Experimental results

formula, source, density [g/cm³]
"WSi2 (C11, tetragonal)", experimental, 9.9
"ICl (P21/c, α, 273 K)", experimental, 3.9
"KI (Fm-3m, NaCl type)", experimental, 3.1
"P2O4 (orthorhombic, 293 K)", experimental, 2.5
NaCl (printed as specific gravity), experimental, 2.2
CuO (293 to 298 K), experimental, 6.4
Ir (initial density of shock-wave samples), experimental, 23
"Al4Si4O10(OH)8 (kaolinite, natural mineral, given as specific gravity)", experimental, 2.6
"Cu2MnGeSe4 (orthorhombic, calculated from lattice parameters)", experimental, 5.3
LiGa(MoO4)2, experimental, 4.1
Mo2C (hcp), experimental, 8.9
"Yb (Fm-3m, fcc, 298 K)", experimental, 7
"Cu3KS2 (C2/m, CsAg3S2 type, X-ray density)", experimental, 4.5
MgSO4(H2O)6, experimental, 1.7
"Rb2Hg3Sn2S8 (monoclinic, from X-ray cell)", experimental, 4.8
Cu2HgI4, experimental, 6
"Sr (specific gravity, water at 0 C = 1)", experimental, 2.5
"Cu (polycrystal, electrodeposited, pyrophosphate bath, fine-grained)", experimental, 8.9
ReO3, experimental, 7.4
"MnFe2(PO4)2(OH)2(H2O)8 (P-1, stewartite, from X-ray cell)", experimental, 2.5
"Co0.8Cd0.2Fe2O4 (Fd-3m, ceramic, cubic spinel, 298 K)", experimental, 5.4
"In2Te3 (α, sphalerite)", experimental, 5.8
"Pu (δ', in the phase's stability range above 451 C)", experimental, 16
CoAs (modderite), experimental, 8.3